{"formula": "Au3Cu (disordered, phonon part only, 298 K)", "source": "experimental", "resistivity [μΩ cm]": 2.3}
{"formula": "Tb", "source": "experimental", "resistivity [μΩ cm]": 112}
{"formula": "La5Ge3 (298 K)", "source": "experimental", "resistivity [μΩ cm]": 169}
{"formula": "Ce (fcc, 298 K)", "source": "experimental", "resistivity [μΩ cm]": 75.3}